Measured properties

Measurements on GdH3 (polycrystal, for Gd) yield an effective paramagnetic moment of 7.3 μB.
Measurements on GdRhSi3 (for Gd) yield an effective paramagnetic moment of 7.95 μB.
By experiment, one obtains for UGe2 (high-temperature Curie-Weiss fit, for U) an effective paramagnetic moment of 2.7 μB.
By experiment, one obtains for Co2TiSn (Fm-3m, L2_1, for Co) an effective paramagnetic moment of 1.62 μB.
By experiment, one obtains for (NH4)2MoOBr5 (powder, for Mo, 303 K) an effective paramagnetic moment of 1.79 μB.
By experiment, one obtains for K2CoF4 (for Co, 298 K) an effective paramagnetic moment of 4.2 μB.
By experiment, one obtains for Mn0.33NbS2 (P6322, for Mn) an effective paramagnetic moment of 5.56 μB.
Measurements on NdOs4P12 (filled skutterudite, Curie-Weiss fit below 50 K, for Nd) yield an effective paramagnetic moment of 2.34 μB.
By experiment, one obtains for KO2 (V, per O2- ion, Curie-Weiss fit, for O) an effective paramagnetic moment of 1.93 μB.
Measurements on DyAl2 (for Dy) yield an effective paramagnetic moment of 11.1 μB.
Measurements on Tm (P63/mmc, hcp, for Tm, 298 K) yield an effective paramagnetic moment of 7.61 μB.
Measurements on TmCo2B2C (for Tm) yield an effective paramagnetic moment of 7.6 μB.
By experiment, one obtains for PrNi2 (cubic Laves, for Pr) an effective paramagnetic moment of 3.57 μB.
Measurements on YbFe4P12 (Im-3, polycrystal, filled skutterudite, Curie-Weiss fit above 70 K, for Yb) yield an effective paramagnetic moment of 3.58 μB.
By experiment, one obtains for Co(N2H4)2SO4(H2O) (for Co) an effective paramagnetic moment of 4.31 μB.